When Na2CrO4(H2O)10 is measured, the heat capacity is 448 J/(mol K).
Researchers measured KNO3 (273 K) and found that its heat capacity is 90.5 J/(mol K).
When AlN (P63mc, wurtzite) is measured, the heat capacity is 33.6 J/(mol K).
Researchers measured MnCl2 and found that its heat capacity is 75.06 J/(mol K).
When KH2Al3(SiO4)3 (mica, monoclinic) is measured, the heat capacity is 351 J/(mol K).
Researchers measured Pt (293 to 373 K) and found that its heat capacity is 24 J/(mol K).
Researchers measured CoF2 (298 K) and found that its heat capacity is 68.8 J/(mol K).
Researchers measured Li (323 K) and found that its heat capacity is 26.32 J/(mol K).